Measured properties

When SiO2 (P42/mnm, stishovite) is measured, the pressure derivative of the bulk modulus is 6. When Sn (body-centered tetragonal, high-pressure phase, extrapolated to zero pressure) is measured, the pressure derivative of the bulk modulus is 4.53. When Sr (isothermal, 298 K) is measured, the pressure derivative of the bulk modulus is 2.498. Researchers measured AgBr (295 K) and found that its pressure derivative of the bulk modulus is 7.49. Researchers measured Mg1.82Fe0.18SiO4 (Pnma, olivine, adiabatic modulus) and found that its pressure derivative of the bulk modulus is 4.6. Researchers measured CaMoO4 and found that its pressure derivative of the bulk modulus is 4.2. When NaBr is measured, the pressure derivative of the bulk modulus is 5.8. When Mg0.88Fe0.12SiO3 (Pnma, powder, perovskite, isothermal, no pressure medium, 298 K) is measured, the pressure derivative of the bulk modulus is 3.9.